Values from experiment

| compound | transverse speed of sound [km/s], experimental |
|---|---|
| Na0.62WO3 (cubic, Hill average from measured single-crystal constants, 508 K) | 4.113 |
| GaAs (along [100]) | 3.32 |
| Y3Fe5O12 (Ia-3d, garnet) | 3.87 |
| ZnSe (along [100], 300 K) | 2.75 |